Reported measurements

formula	refractive index (measured)
KNO3 (Pnma, at 589 nm, aragonite type, vibration along a, middle principal value)	1.505
KGd(WO4)2 (at 1064 nm, monoclinic, greatest principal value)	2.06
SiO2 (at 193.583 nm, α-quartz, in the basal plane, 291 K)	1.66
MnF2 (at 632 nm, in the basal plane, 300 K)	1.4706
Cs2LiLaBr6 (at 420 nm, Ce-doped)	1.85
Ag3AsS3 (long-wavelength electronic limit n_inf, extrapolated, in the basal plane)	2.736
LaF3 (at 546.07 nm, hexagonal, along c)	1.6022
Pb4(SO4)(CO3)2(OH)2 (at 589 nm, leadhillite, least principal value)	1.87
BeAl2O4 (Pnma, at 589 nm, chrysoberyl, alexandrite variety, Cr-bearing, greatest principal value)	1.755
Al2O3 (at 589 nm)	1.8
Ca2Mn3O2(PO4)3(H2O)3 (at 589 nm, greatest principal value)	1.83
CaSO4(H2O)2 (monoclinic, single value listed)	1.521
Rb2Cd(SO4)2(H2O)6 (at 589 nm, least principal value, 298 K)	1.4798
ZnS (polycrystal, at 10600 nm, CVD standard grade, mixed cubic and hexagonal)	2.19
Pb3O4 (P-4b2, at 671 nm, tetragonal)	2.42
KNbO3 (at 632.8 nm, along a)	2.2801
AgGaSe2 (at 10600 nm, in the basal plane, 293 K)	2.59
Sb (at 600 nm, along c)	2.6008
Ba0.7Sr0.3TiO3 (film, at 780 nm, on MgO-buffered Si)	2.142
GaN (at 1000 nm)	2.29
Mn3O4 (I41/amd, at 671 nm, hausmannite, natural, Batesville sample, in the basal plane)	2.45
Al2O3 (R-3c, at 589 nm, corundum, single value for anisotropic crystal)	1.77
PbO (at 589 nm, orthorhombic, greatest principal value)	2.71
MgO (at 254 nm, 296 K)	1.845